Reported measurements

InAs (cubic, 4.2 K) | experimental | spin-orbit splitting of the valence band 0.39 eV
Xe (fcc, from splitting of the exciton doublet) | experimental | spin-orbit splitting of the valence band 1.3 eV
Si | experimental | spin-orbit splitting of the valence band 0.04 eV
InSb (F-43m, zincblende, 4 K) | experimental | spin-orbit splitting of the valence band 0.8 eV
InAs (p-type, from Kane-theory analysis) | experimental | spin-orbit splitting of the valence band 0.43 eV
Ge (low temperature) | experimental | spin-orbit splitting of the valence band 0.3 eV
Ge (p-type) | experimental | spin-orbit splitting of the valence band 0.28 eV
Ge (Fd-3m, diamond, 300 K) | experimental | spin-orbit splitting of the valence band 0.29 eV
ZnGeP2 (300 K) | experimental | spin-orbit splitting of the valence band 0.07 eV
AlAs | experimental | spin-orbit splitting of the valence band 0.3 eV
InP (F-43m, zincblende) | experimental | spin-orbit splitting of the valence band 0.11 eV
SiC (F-43m, 3C, 300 K) | experimental | spin-orbit splitting of the valence band 0.01 eV
CuInSe2 (I-42d, chalcopyrite) | experimental | spin-orbit splitting of the valence band 0.23 eV
CuGaTe2 (film, polycrystalline film, 300 K) | experimental | spin-orbit splitting of the valence band 0.71 eV
GaAs (F-43m, zincblende, 80 K) | experimental | spin-orbit splitting of the valence band 0.33 eV
CuInS2 (roquesite, 300 K) | experimental | spin-orbit splitting of the valence band -0.02 eV
CdSe | experimental | spin-orbit splitting of the valence band 0.42 eV
KBr | experimental | spin-orbit splitting of the valence band 0.49 eV
AgGaS2 | experimental | spin-orbit splitting of the valence band 0 eV
InAs (1.5 K) | experimental | spin-orbit splitting of the valence band 0.38 eV
GaSb (F-43m, zincblende, 30 K) | experimental | spin-orbit splitting of the valence band 0.75 eV
CdSe (low temperature) | experimental | spin-orbit splitting of the valence band 0.42 eV